The band gap is 3.67 eV in Pb2NbO2(SeO3)2Cl, against 2.58 eV in Rb2CdP2Se6.